## Zn4Si2O7(OH)2(H2O) (hemimorphite, near b-c plane; along = direction cosines, along [0.012,-0.865,0.501], 298 K)
Measured results
longitudinal speed of sound: 5920 m/s

## Al
Measured results
longitudinal speed of sound: 6240 m/s

## Zn4Si2O7(OH)2(H2O) (hemimorphite, near a-c plane; along = direction cosines, along [-0.942,0.001,0.336], 298 K)
Measured results
longitudinal speed of sound: 5240 m/s

## Fe2O3 (R-3c, hematite, sample density 5.007 g/cm3)
Measured results
longitudinal speed of sound: 7780 m/s

## ZnO (P63mc, wurtzite, piezoelectrically stiffened, thickness-extensional mode, along c)
Measured results
longitudinal speed of sound: 6400 m/s